ZnS (wurtzite, density-of-states) was studied experimentally, and its electron mass equals 0.28 m_e.
As measured, InP (F-43m, zincblende, 298 K) is found to have an electron mass of 0.075 m_e.
As measured, CdSnP2 (I-42d, density-of-states) is found to have an electron mass of 0.035 m_e.
CdGeAs2 (crystalline) was studied experimentally, and its electron mass equals 0.027 m_e.